Laboratory data

Experiment gives HfO2 (approximate value) a static permittivity of 30.
Experiment gives Bi2WO6 (eps22, mono-domain, Y axis = c, along c, 298 K) a static permittivity of 70.
Experiments find that Tm2BaCuO5 (ceramic, at 9.77 GHz) has a static permittivity of 12.8.
Experiment gives CdS (P63mc, wurtzite, clamped, in the basal plane) a static permittivity of 9.02.
Experiments find that NaClO3 (constant stress) has a static permittivity of 5.76.
Experiments find that NH4H2PO4 (small AC field, antiferroelectric, along a, 298 K) has a static permittivity of 56.
Experiments find that ZnS has a static permittivity of 8.2.
Experiments find that KH2PO4 (tetragonal, free (constant stress), along c) has a static permittivity of 22.
Experiment gives SiO2 (epsilon11 component, at 94 GHz, in the basal plane, 298 K) a static permittivity of 4.42.
Experiment gives Ca4Nb2O9 (ceramic, microwave frequency) a static permittivity of 28.
Experiment gives NaNO2 (orthorhombic, eps33, constant strain, along Z) a static permittivity of 4.18.
Experiments find that BaTiO3 (free (constant stress), along c, 298 K) has a static permittivity of 168.